Laboratory data

compound	activation energy of diffusion (experimental) [kcal/mol]
S (monoclinic, for S, 376 to 388 K)	46.8
Ni0.87Cu0.13 (for Cu, 1327 to 1633 K)	63
Pb (below 0.12 at% Ag, for Ag, 493 to 558 K)	15.2
Nb (for Cr, 1216 to 1708 K)	83.5
Zr (polycrystal, β, for Be, 1188 to 1573 K)	31.1
Li (for Li)	13.2
Fe0.714Co0.286 (polycrystal, bcc, ferromagnetic, for Co, 903 to 1083 K)	47.3
Cu0.13Ni0.87 (polycrystal, for Cu, 1323 to 1633 K)	63
Fe0.478Al0.522 (Pm-3m, B2, for Co, 1173 to 1423 K)	67
Al (interdiffusion, up to solubility limit, for Li, 690 to 870 K)	33.3
Ti (β, chemical diffusion, 0-10 at% Mo, for Mo, 1173 to 1573 K)	33.1
Zr (α, chemical diffusion, for N, 1623 to 2023 K)	57
Fe (Im-3m, α, for C)	19.2
Fe (Im-3m, polycrystal, α, for Mn, 1073 to 1173 K)	52.5
Pd0.94V0.06 (for T)	5.9
Zn (polycrystal, for Zn, 598 to 678 K)	20.5
Al (chemical diffusion, 0.03 at.% Be, for Be, 773 to 908 K)	43.1
Al (polycrystal, for Al, 573 to 923 K)	34.5
Zn (for In, along c, 544 to 686 K)	19.1
Cu2O (polycrystal, for Ag, 1073 to 1273 K)	28.27
Cu (for Ga)	45.9
Ge (for Sb)	56
Ti (Im-3m, β, for Nb, 1673 to 1923 K)	57.2
Pt (chemical diffusion, for H, 873 to 1173 K)	5.9